Experimental results

Measurements on Ga (heat of sublimation at 25 C, 298 K) yield a cohesive energy of 65 kcal/mol. By experiment, one obtains for CuBr (four-coordinate structure) a cohesive energy of 133 kcal/mol.